In the laboratory, Ge (Fd-3m, diamond, along [011]) shows a Young's modulus of 137.1 GPa.

In the laboratory, SiO2 (amorphous, transparent fused silica, 293 K) shows a Young's modulus of 78 GPa.